[experimental] Fe2(SO4)3 (P21/c, powder, monoclinic, both Fe sites constrained equal, for Fe, 4.2 K): ordered moment = 4.52 μB
[experimental] TmNi2B2C (incommensurate modulated structure, for Tm, 0.05 K): ordered moment = 4.8 μB
[experimental] Ho (P63/mmc, hcp, conical spiral, component parallel to c, for Ho, along c): ordered moment = 1.7 μB
[experimental] NiS (P63/mmc, NiAs type, low-temperature antiferromagnetic phase, approximate, for Ni): ordered moment = 1.7 μB
[experimental] Mn4N (Pm-3m, corner Mn site, for Mn, 300 K): ordered moment = 3.7 μB
[experimental] Cr0.93Mn0.07 (average per atom of alloy, for Cr): ordered moment = 0.8 μB
[experimental] Pr0.9Ca0.1MnO3 (for Mn, 5 K): ordered moment = 3.35 μB
[experimental] Fe2F5(H2O)2 (powder, Fe3+, for Fe, 4.2 K): ordered moment = 4.9 μB
[experimental] YCo3FeB (6i site, for Fe, 300 K): ordered moment = 1.1 μB
[experimental] FePd3 (ordered alloy, for Fe, 300 K): ordered moment = 2.4 μB
[experimental] NpAs (Fm-3m, for Np, 4.2 K): ordered moment = 2.5 μB
[experimental] NpFe2 (Fd-3m, cubic Laves phase (MgCu2 type), for Np): ordered moment = 1.1 μB
[experimental] NiFe2O4 (Fd-3m, inverse spinel, octahedral B site, for Ni): ordered moment = 2.22 μB
[experimental] Cr (bcc, approximate value, for Cr): ordered moment = 0.4 μB
[experimental] DyCrO4 (I41/a, powder, scheelite, for Cr, 1.2 K): ordered moment = 0.99 μB
[experimental] AlCr2 (I4/mmm, β, low-temperature limit, for Cr): ordered moment = 0.92 μB
[experimental] UPd2Ga3 (P63/mmc, BaB2Pt3 type, for U): ordered moment = 0.5 μB
[experimental] ErFe2Ni (powder, same on 3b, 6c and 18h sites, in basal plane, for Fe, 300 K): ordered moment = 2.16 μB
[experimental] Mn3NiN (anapole-type magnetic structure, for Mn): ordered moment = 1.17 μB
[experimental] Fe3Si (Fm-3m, DO3, B site, for Fe): ordered moment = 2.2 μB
[experimental] Fe3Si (Fm-3m, Cu2MnAl type, Fe II site, for Fe): ordered moment = 2.15 μB
[experimental] NaNiF3 (Pnma, orthorhombic, for Ni, 4.2 K): ordered moment = 2 μB
[experimental] Co2MnSi (Fm-3m, Heusler, for Co): ordered moment = 0.75 μB
[experimental] Nd (P63/mmc, double hcp, modulation amplitude, cubic sites, for Nd): ordered moment = 1.8 μB
[experimental] Nd3Co11B4 (P6/mmm, 3g site, uncertainty 0.2, for Co, 2 K): ordered moment = 0.2 μB
[experimental] Fe0.5Co0.5 (for Fe): ordered moment = 2.9 μB
[experimental] Mn0.253Pd0.747 (long-period antiphase-domain superstructure, assuming zero Pd moment, for Mn, 77 K): ordered moment = 4.1 μB
[experimental] FeCo (Pm-3m, ordered CsCl type, approximate, for Fe): ordered moment = 3.05 μB
[experimental] CoAl0.1Fe1.9O4 (Fd-3m, powder, spinel, Co2+ on octahedral B site, for Co, 10 K): ordered moment = 2.98 μB
[experimental] MnGa2O4 (Fd-3m, spinel, Mn2+ on tetrahedral A sites, for Mn): ordered moment = 3.6 μB
[experimental] NpC0.93 (Fm-3m, powder, NaCl type, antiferromagnetic AFM-I phase, just above 220 K, for Np): ordered moment = 1.3 μB
[experimental] Lu2Fe14B (Fe2 site, for Fe, 77 K): ordered moment = 2.2 μB